Measurements on Al2O3 (film) yield a Poisson's ratio of 0.22.
By experiment, one obtains for La2Zr2O7 (Fd-3m, pyrochlore, 298 K) a Poisson's ratio of 0.268.
Measurements on Al2O3 (ceramic, 99.9% pure) yield a Poisson's ratio of 0.265.
By experiment, one obtains for Ag (Fm-3m, fcc, annealed, 298 K) a Poisson's ratio of 0.38.
Measurements on Ag (300 K) yield a Poisson's ratio of 0.369.
By experiment, one obtains for Cu (-S12/S11, from single-crystal elastic constants, along [100], 298 K) a Poisson's ratio of 0.42.
By experiment, one obtains for Ag (bulk) a Poisson's ratio of 0.38.
Measurements on SiO2 (high quartz, high-temperature phase) yield a Poisson's ratio of 0.194.
Measurements on Si3N4 (ceramic, sintered) yield a Poisson's ratio of 0.2.
By experiment, one obtains for MgO (Fm-3m, polycrystal, periclase, adiabatic, 307.6 K) a Poisson's ratio of 0.203.
By experiment, one obtains for U0.8Pu0.2O2 (Fm-3m, CaF2 type) a Poisson's ratio of 0.28.
By experiment, one obtains for Nd (298 K) a Poisson's ratio of 0.28.
Measurements on GaP ((001) face, {001} surface, derived from anisotropic elastic constants) yield a Poisson's ratio of 0.305.
Measurements on Al2O3 (ceramic, nonporous, 293 K) yield a Poisson's ratio of 0.27.
By experiment, one obtains for Ti3Al (polycrystal, 298 K) a Poisson's ratio of 0.31.
Measurements on SiC (F-43m, 3C, 298 K) yield a Poisson's ratio of 0.24.
Measurements on U (isotropic) yield a Poisson's ratio of 0.21.
By experiment, one obtains for BiCuSeO (P4/nmm, 298 K) a Poisson's ratio of 0.25.
By experiment, one obtains for Ho2O3 (ceramic, extrapolated to zero porosity, 298 K) a Poisson's ratio of 0.29.
Measurements on Cd yield a Poisson's ratio of 0.33.
By experiment, one obtains for SiC a Poisson's ratio of 0.24.
By experiment, one obtains for KNiF3 (Pm-3m, perovskite, Hill average of measured single-crystal constants, 298 K) a Poisson's ratio of 0.273.
Measurements on Tb (P63/mmc, hcp) yield a Poisson's ratio of 0.264.
Measurements on Ge yield a Poisson's ratio of 0.21.
By experiment, one obtains for Al (with 0.5% Fe, 0.4% Cu) a Poisson's ratio of 0.339.
Measurements on Tm2O3 (1269 K) yield a Poisson's ratio of 0.285.
Measurements on SrCl2 (Fm-3m, fluorite, Hill average of single-crystal constants, 298 K) yield a Poisson's ratio of 0.327.
By experiment, one obtains for Al (120 K) a Poisson's ratio of 0.338.
Measurements on NaCl (halite) yield a Poisson's ratio of 0.252.
By experiment, one obtains for AgCl (Fm-3m) a Poisson's ratio of 0.41.
By experiment, one obtains for PbTe (polycrystal, cubic, polycrystal average from single-crystal data, 293 K) a Poisson's ratio of 0.27.
Measurements on TiN yield a Poisson's ratio of 0.25.